| composition | refractive index, measured |
|---|---|
| Mg5(PO4)2(CO3)(OH)2(H2O)4.5 (P21/c, at 589 nm, kovdorskite, middle principal value) | 1.542 |